Values from experiment

When MgHg (298 K) is measured, the formation enthalpy is -56.3 kJ/mol.
Researchers measured CaBr2(H2O)6 (trigonal) and found that its formation enthalpy is -2503 kJ/mol.